Values from experiment

By experiment, one obtains for Na2SiO3 (298 K) a formation enthalpy of -372.2 kcal/mol.

By experiment, one obtains for K2S2O6 a formation enthalpy of -415.72 kcal/mol.

Measurements on MnSiO3 (298 K) yield a formation enthalpy of -307.87 kcal/mol.

Measurements on Fe7Si8O22(OH)2 (298 K) yield a formation enthalpy of -2294 kcal/mol.

By experiment, one obtains for Ba(ReO4)2(H2O)4 (298 K) a formation enthalpy of -805 kcal/mol.

Measurements on LiClO3 (298 K) yield a formation enthalpy of -88.2 kcal/mol.

By experiment, one obtains for Na3Hg (298 K) a formation enthalpy of -11 kcal/mol.

Measurements on MgSiO3 (298 K) yield a formation enthalpy of -370.2 kcal/mol.